Laboratory data

Experiments find that Zn (at 589.3 nm, bulk metal) has a refractive index of 1.72.

Experiment gives TiO2 (P42/mnm, film, at 546 nm, rutile, polycrystalline film) a refractive index of 2.7.

Experiment gives BaSO4 (at 589 nm, barite, mean index) a refractive index of 1.64.

Experiments find that Na2HAsO4(H2O)7 (at 589 nm, monoclinic, middle principal value) has a refractive index of 1.466.